Laboratory data

- GaP (F-43m, zincblende): Debye temperature (measured) 493 K
- La (low-temperature limit, calorimetric): Debye temperature (measured) 142 K
- Li (fitted where Cv is about half the Dulong-Petit value, calorimetric): Debye temperature (measured) 400 K
- Pb (best fit of Debye curve to heat capacity over the range, calorimetric, 14 to 573 K): Debye temperature (measured) 88 K
- K (from heat capacity at T near half the Debye temperature, calorimetric): Debye temperature (measured) 100 K
- MgB2 (calorimetric): Debye temperature (measured) 900 K
- ZrZn2 (polycrystal, sputtered then annealed at 850 C, may contain some second phase, calorimetric): Debye temperature (measured) 313 K
- Eu0.96Fe4Sb12 (filled skutterudite, with separate Einstein mode, calorimetric): Debye temperature (measured) 348 K
- Si (Fd-3m, diamond, 80 K): Debye temperature (measured) 539 K
- Te (calorimetric): Debye temperature (measured) 152 K
- Al (effective value at T, electronic specific heat not subtracted, calorimetric, 30 K): Debye temperature (measured) 407 K
- CdSnAs2 (from data near 4 K): Debye temperature (measured) 234 K
- SnTe (Fm-3m, 4.5e+20 carriers per cm³, NaCl type, elastic): Debye temperature (measured) 170 K
- SrF2 (Fm-3m): Debye temperature (measured) 378 K
- Nb3Ga (Pm-3n, A15, from data above Tc): Debye temperature (measured) 262 K
- Th: Debye temperature (measured) 165 K